Reported measurements

- KH2AsO4 (at 546 nm, tetragonal, in the basal plane, 298 K): refractive index (lab-measured) 1.571
- H3Fe(CN)6 (greatest principal value): refractive index (lab-measured) 1.755
- TlBr0.457I0.543 (at 690.7 nm, 268 K): refractive index (lab-measured) 2.5421
- NaCl (at 20000 nm): refractive index (lab-measured) 1.38
- CaCO3 (R-3c, at 486.1 nm, calcite, in the basal plane, 291 K): refractive index (lab-measured) 1.6678
- K2Pb4Si8O21 (at 589 nm, greatest principal value): refractive index (lab-measured) 1.79
- Ag (at 1000 nm): refractive index (lab-measured) 0.04
- Fe3(PO4)2(H2O)8 (at 589 nm, least principal value): refractive index (lab-measured) 1.5788
- AlN (at 500 nm, along c, 300 K): refractive index (lab-measured) 2.222
- Na2Ca8Al6O18 (at 589 nm, least principal value): refractive index (lab-measured) 1.702
- Cu (at 650 nm, bulk sample): refractive index (lab-measured) 0.1074
- CaTe3O8 (C2/c, at 589 nm, carlfriesite, greatest principal value): refractive index (lab-measured) 2.19
- CdTe (at 1240 nm): refractive index (lab-measured) 2.7793
- CaSO4(H2O)2 (at 589 nm, gypsum, birefringent): refractive index (lab-measured) 1.52
- PbFCl (at 589 nm, along c): refractive index (lab-measured) 2.006
- CaMg0.97Fe0.03(CO3)2 (R-3, at 671 nm, dolomite, along c): refractive index (lab-measured) 1.5015
- Cu (film, at 650 nm, thin film deposited in vacuum): refractive index (lab-measured) 0.142
- KCu(CN)2 (P21/c, at 589 nm, monoclinic, greatest principal value): refractive index (lab-measured) 1.718
- PbO (at 671 nm, litharge, tetragonal, lithium light, in the basal plane): refractive index (lab-measured) 2.665
- Ge3N4 (film, sputtered film, transparent only above 800 nm): refractive index (lab-measured) 2.11
- Al2SiO5 (Pnnm, at 589 nm, andalusite, greatest principal value): refractive index (lab-measured) 1.639
- TiOSO4(H2O)2 (at 589 nm, least principal value): refractive index (lab-measured) 1.605
- K2Mg(SO4)2(H2O)4 (at 589 nm, leonite, biaxial crystal): refractive index (lab-measured) 1.483
- Mn5(AsO4)2(OH)4 (at 589 nm, arsenoclasite, middle principal value): refractive index (lab-measured) 1.81